Measured properties

| compound | defect level below the conduction band [eV], experimental |
|---|---|
| Ge (for Pd) | 0.32 |
| CdTe (donor, +/2+ transition, Te on Cd site, for Te antisite) | 0.2 |
| Ge (acceptor, for Ag) | 0.29 |
| SiC (film, 4H, donor, cubic site, CVD film, net doping 1.5e14 cm-3, for N) | 0.101 |
| GaAs (film, donor, thermal ionization energy from emission rates, undoped n-type MOCVD layer, for EL2 defect) | 0.75 |
| GaN (for N interstitial) | 0.76 |
| Si (trap E170, apparent activation energy, for TiH complex) | 0.34 |
| Al2O3 (neutral F-Mg centre, for F centre associated with Mg) | 4 |
| KCl (thermal ionization energy of F' centre, from thermal lifetime, for F' centre (anion vacancy with two electrons)) | 0.53 |
| ZnSe (second donor level (+/++) of double donor, tetrahedral site surrounded by Se, approximate, for Zn interstitial) | 0.9 |
| Ge (acceptor, -/2- transition, substitutional, for Ag) | 0.302 |
| SiC (P63mc, 4H, donor, shallower of two levels, for Ti) | 0.13 |
| KCl (donor, thermal dissociation energy W from exp(-W/2kT), additively coloured crystal, for F centre) | 2 |
| Si (acceptor E2 level, n-type P-doped, plastically deformed 1.6%, for dislocation) | 0.43 |
| Si (iron-boron pair, p-type Si, for FeB pair) | 0.29 |
| Si (for Fe) | 0.35 |
| SrF2 (divalent rare-earth ion, photoionization threshold, for Ce, 300 K) | 1.3 |
| KCl (thermal ionization energy of F' centre, from thermal lifetime, for F' centre (anion vacancy with two electrons)) | 0.537 |
| GaAs (donor, first ionization, activation energy in semi-insulating material, for EL2 defect) | 0.77 |
| SiC (P63mc, film, 4H, Z1/Z2 level, carbon-vacancy related, epilayer, for C vacancy) | 0.6 |
| GdAlO3 (perovskite, Ce3+ 5d excited level, Gd site, for Ce) | 0.34 |
| GaP (deep donor, substitutional on P site, approximate, for O) | 0.9 |
| CdTe (double donor, Cd_i2+, for Cd interstitial) | 0.54 |
| Si (acceptor, A-center, for vacancy-oxygen complex) | 0.16 |